Laboratory data

According to lab measurements, NaBr (intrinsic region, for Na) has a diffusion prefactor D0 of 0.67 cm²/s. According to lab measurements, Ti0.903Mn0.097 (for Ti, 1073 to 1773 K) has a diffusion prefactor D0 of 0.031 cm²/s. According to lab measurements, InSb (for Sn) has a diffusion prefactor D0 of 6e-08 cm²/s. In the laboratory, Pd (polycrystal, for Pd, 1373 to 1523 K) shows a diffusion prefactor D0 of 0.04 cm²/s. In the laboratory, Fe (α, for H) shows a diffusion prefactor D0 of 0.0014 cm²/s. According to lab measurements, Au (fcc, dilute limit, for H) has a diffusion prefactor D0 of 0.001 cm²/s. In the laboratory, GaP (for S, 1393 to 1578 K) shows a diffusion prefactor D0 of 3200 cm²/s. In the laboratory, Fe (α, 0-0.1 at% C, for C, 233 to 623 K) shows a diffusion prefactor D0 of 0.00394 cm²/s. According to lab measurements, Fe0.93Si0.07 (for Si, 1403 to 1493 K) has a diffusion prefactor D0 of 0.16 cm²/s. In the laboratory, Li (for Li) shows a diffusion prefactor D0 of 0.23 cm²/s. In the laboratory, GaSb (F-43m, zinc blende, for Sn, 593 to 923 K) shows a diffusion prefactor D0 of 2.4e-05 cm²/s. According to lab measurements, Cu (fcc, for Cu, 600 to 1000 K) has a diffusion prefactor D0 of 0.78 cm²/s. In the laboratory, Cu (for Ge, 926 to 1288 K) shows a diffusion prefactor D0 of 0.397 cm²/s. In the laboratory, Zn (for Sn, in the basal plane, 571 to 673 K) shows a diffusion prefactor D0 of 0.13 cm²/s. In the laboratory, KCl (saturation diffusion coefficient, for Ce, 773 to 973 K) shows a diffusion prefactor D0 of 0.0011 cm²/s. In the laboratory, Ge (electronically intrinsic, for In, 823 to 1173 K) shows a diffusion prefactor D0 of 5120 cm²/s.